When Cu (polycrystal, commercially pure C11000, 75 K) is measured, the Young's modulus is 117 GPa.
Researchers measured Ni (commercially pure) and found that its Young's modulus is 214 GPa.
When Al2O3 (ceramic, 99% purity) is measured, the Young's modulus is 382 GPa.
When Ho is measured, the Young's modulus is 65 GPa.
When BN (ceramic, hot-pressed, perpendicular orientation, 973 K) is measured, the Young's modulus is 3.5 GPa.
Researchers measured Ti (commercially pure grade, 300 K) and found that its Young's modulus is 108 GPa.
When SiO2 (amorphous, drawn fibre, 7 um diameter, +/-20%) is measured, the Young's modulus is 90 GPa.
When Ni (bulk value) is measured, the Young's modulus is 214 GPa.
Researchers measured Er (P63/mmc, hcp) and found that its Young's modulus is 73 GPa.
Researchers measured Ta (polycrystal, mill sheet, listed in cold-worked row) and found that its Young's modulus is 186 GPa.
Researchers measured Cu (maximum over crystal directions) and found that its Young's modulus is 192 GPa.
Researchers measured Cd (polycrystal, 298 K) and found that its Young's modulus is 62 GPa.
Researchers measured Re (298 K) and found that its Young's modulus is 462 GPa.
Researchers measured SiC (ceramic, 99.99% purity) and found that its Young's modulus is 475 GPa.
Researchers measured PbTiO3 (tetragonal, c domain, out-of-plane polarization, along c) and found that its Young's modulus is 54 GPa.
Researchers measured NiFe2O4 and found that its Young's modulus is 180 GPa.